Consider LuRhO₃, which has a band gap of about 2.2 eV.

RhTe₂ is a metallic conductor, and has no band gap.

RhW is a metal (Eg = 0 eV).

RhGe₄ is a metallic conductor, and has no band gap.

The band gap of NpRh₂Sn is 0 eV, as it is metallic.

RhTh is metallic, so its band gap is 0 eV.